Experiments find that Zn (77 K) has an elastic constant C13 of 55.2 GPa. Experiment gives LiIO3 (α, hexagonal) an elastic constant C13 of 20.8 GPa. Experiments find that Al2O3 (trigonal, 298 K) has an elastic constant C13 of 115 GPa. Experiments find that (NH4)2SO4 (orthorhombic, 293 K) has an elastic constant C13 of 15.8 GPa. Experiment gives CdS (greenockite, constant electric field, 298 K) an elastic constant C13 of 46.2 GPa. Experiment gives MgSiO3 (perovskite) an elastic constant C13 of 147 GPa. Experiments find that Be2SiO4 (phenacite, 298 K) has an elastic constant C13 of 136 GPa. Experiments find that Mg (hexagonal, adiabatic, 298 K) has an elastic constant C13 of 21.7 GPa. Experiment gives Al2O3 (R-3c, corundum, 298 K) an elastic constant C13 of 117 GPa. Experiments find that Te (trigonal) has an elastic constant C13 of 23.1 GPa. Experiments find that Dy (P63/mmc, α, hcp, adiabatic, 298 K) has an elastic constant C13 of 22.33 GPa. Experiments find that CaMg2 (hexagonal, adiabatic, 298 K) has an elastic constant C13 of 15 GPa. Experiments find that Cd (P63/mmc, hcp, adiabatic, 300 K) has an elastic constant C13 of 40.53 GPa. Experiments find that Al2O3 (trigonal (rhombohedral)) has an elastic constant C13 of 116 GPa. Experiments find that Co has an elastic constant C13 of 102.7 GPa. Experiment gives Bi (301 K) an elastic constant C13 of 24.5 GPa.